Task: give the experimental result for La1.4Sr1.6Mn2O7 (Ruddlesden-Popper n=2, 3D long-range order, ferromagnetic layers stacked antiferromagnetically; printed as Tc).
Answer: Néel temperature 90 K

Task: give the experimental result for LaFeO3 (perovskite).
Answer: Néel temperature 738 K